- Ni: bulk modulus (measured) 195 GPa
- Tl: bulk modulus (measured) 35 GPa
- (NH3)K3C60 (powder, orthorhombic, single fit across Fmmm and high-pressure Fddd data to 3.9 GPa, 298 K): bulk modulus (measured) 14 GPa
- PbF2 (Fm-3m, fluorite, adiabatic, 300 K): bulk modulus (measured) 61 GPa
- Tb (P63/mmc, α, hcp, isothermal): bulk modulus (measured) 40 GPa
- NaCl0.495Br0.505 (Fm-3m, rock salt, adiabatic, from single-crystal elastic constants, 300 K): bulk modulus (measured) 23 GPa
- MgGa2O4 (spinel, derived from measured elastic stiffnesses, 298 K): bulk modulus (measured) 192 GPa
- TlBr: bulk modulus (measured) 22 GPa
- Mg1.68Fe0.32SiO4 (β, isothermal): bulk modulus (measured) 174 GPa
- (Mg0.91Fe0.09)2SiO4 (ringwoodite, isothermal, converted from adiabatic, 298 K): bulk modulus (measured) 187 GPa
- ZnS (F-43m, sphalerite): bulk modulus (measured) 77 GPa
- CaO (adiabatic, isotropic average, 1200 K): bulk modulus (measured) 99 GPa
- NiZr2 (I4/mcm, CuAl2 type (C16), extrapolated to 0 K, 0 K): bulk modulus (measured) 119 GPa
- Al2O3 (R-3c, corundum, isothermal, 300 K): bulk modulus (measured) 252 GPa
- MgO (Fm-3m, periclase, isothermal, assessed, 298 K): bulk modulus (measured) 161 GPa
- LiIO3 (hexagonal, adiabatic, Hill average of single-crystal elastic constants, 298 K): bulk modulus (measured) 37 GPa
- NaCl0.74Br0.26 (Fm-3m, rock salt, adiabatic, from single-crystal elastic constants, 300 K): bulk modulus (measured) 24 GPa
- SnS (alpha): bulk modulus (measured) 37 GPa
- Al (fcc, derived from measured single-crystal elastic constants, 298 K): bulk modulus (measured) 77 GPa
- U (polycrystal, β-treated, 298 K): bulk modulus (measured) 117 GPa
- CdAl2Se4 (I-4, defect chalcopyrite, second-order Birch-Murnaghan fit): bulk modulus (measured) 52 GPa
- Mn2SiO4 (isothermal, isotropic average, 300 K): bulk modulus (measured) 128 GPa
- CuMoO4 (P-1, powder, γ, second-order Birch-Murnaghan fit, B0' fixed at 4): bulk modulus (measured) 62 GPa
- CsI (from single-crystal elastic constants, 300 K): bulk modulus (measured) 13 GPa
- Fe0.853Si0.147 (α (bcc)): bulk modulus (measured) 174 GPa
- SiO2 (P42/mnm, stishovite, isothermal, 300 K): bulk modulus (measured) 310 GPa
- Al2O3 (trigonal, Reuss value from single-crystal elastic constants, 298 K): bulk modulus (measured) 254 GPa
- SmS (semiconducting phase): bulk modulus (measured) 48 GPa
- Ir (Fm-3m, fcc, annealed, 298 K): bulk modulus (measured) 378 GPa
- Hf (298 K): bulk modulus (measured) 111 GPa
- SrTiO3 (perovskite): bulk modulus (measured) 179 GPa
- TlCdF3 (Pm-3m, perovskite (cubic), adiabatic, 298 K): bulk modulus (measured) 61 GPa